Reported measurements

| formula | static permittivity, experimental |
|---|---|
| Ca30Ti9Mg7Nb14O90 (ceramic, microwave frequency) | 41.56 |